- Cr3Si (film, at 590.4 nm, polycrystalline film): refractive index (measured) 1.347
- SiO2 (at 333000 nm, quartz, in the basal plane): refractive index (measured) 2.113